Reported measurements

Ag (average value, isotropic, 298 K) | experimental | Young's modulus 75 GPa
Pt (polycrystal, tube, 291 K) | experimental | Young's modulus 164 GPa
TiC (from single-crystal elastic compliances, along [111], 298 K) | experimental | Young's modulus 429 GPa
Gd3Sc2Ga3O12 | experimental | Young's modulus 205 GPa
MgF2 (tetragonal) | experimental | Young's modulus 138 GPa
BaF2 (from single-crystal elastic compliances, along [111]) | experimental | Young's modulus 65 GPa
Ag0.81In0.14Cd0.05 (15 mass% In, 5 mass% Cd, 298 K) | experimental | Young's modulus 79 GPa
Mo (as cast) | experimental | Young's modulus 329 GPa
Ti3Al (polycrystal, powder metallurgy, single-phase, Ti-15.2Al, 1073 K) | experimental | Young's modulus 73 GPa
Al | experimental | Young's modulus 68 GPa
Cu (polycrystal, electrodeposited foil, typical) | experimental | Young's modulus 110 GPa
SiO2 (amorphous, fiber, tensile) | experimental | Young's modulus 72 GPa
Si3N4 (ceramic, hot-pressed, 298 K) | experimental | Young's modulus 290 GPa
Te (in the basal plane) | experimental | Young's modulus 20 GPa
TiB2 (polycrystal) | experimental | Young's modulus 569 GPa
UO2 (ceramic, sintered, 297 K) | experimental | Young's modulus 183 GPa
TiC | experimental | Young's modulus 422 GPa
Pb (Fm-3m, fcc) | experimental | Young's modulus 14 GPa
Zr (298 K) | experimental | Young's modulus 98 GPa
Fe0.651Ni0.349 (polycrystal, 298 K) | experimental | Young's modulus 144 GPa
U (Cmcm, polycrystal, α) | experimental | Young's modulus 205 GPa
SiC (F-43m, film, 3C, epitaxial on Si(100), 50 nm peak indentation depth) | experimental | Young's modulus 395 GPa
BN (F-43m, cubic) | experimental | Young's modulus 847 GPa
Ni (Poisson's ratio taken as 0.33) | experimental | Young's modulus 220 GPa